Values from experiment

In the laboratory, BaTiO3 (single-domain, along c) shows a piezoelectric coefficient d31 of -33.4 pC/N.